{"formula": "Fe0.32Pt0.68 (ordered alloy, low temperature, k = [1/2,0,0])", "source": "lab-measured", "magnetic order": "antiferromagnetic"}
{"formula": "Fe0.02Sn0.98S2", "source": "lab-measured", "magnetic order": "ferromagnetic"}